Experimental results

Al (99.5% purity (1350 aluminum)) | experimental | volume thermal expansion coefficient 68 10⁻⁶/K
Na0.99Ca0.01Al1.01Si2.99O8 (plagioclase) | experimental | volume thermal expansion coefficient 19 10⁻⁶/K